Measured properties

compound & method & diffusion prefactor D0 [cm²/s] \\
\hline
ThO2 (urania doped, up to 90% dense, reactor irradiated, for I, 1173 to 1373 K) & experiment & 1.1e-06 \\
Nb (dilute limit, below 250 K, for H) & experiment & 9e-05 \\
KCl (saturation diffusion coefficient, for Eu, 691 to 823 K) & experiment & 0.0645 \\
Zr (α, for H) & experiment & 0.00415 \\
C (for U, in the basal plane) & experiment & 6760 \\
PbTe (Fm-3m, rock-salt, for Sb, 773 to 1073 K) & experiment & 0.049 \\
ZrSiO4 (zircon, for Pb) & experiment & 78 \\
W (for Re, 2110 to 2900 K) & experiment & 4 \\
Al2O3 (oxygen pressure 0.02 atm, for O, 1773 to 2053 K) & experiment & 1900 \\
MgO (Fm-3m, rocksalt, doped with 800 ppm Sc, for Cr) & experiment & 0.0032 \\
KCl (for Kr, 450 to 520 K) & experiment & 8e-05 \\
TiFe (α, dilute hydrogen limit, for H, 380 to 680 K) & experiment & 0.00101 \\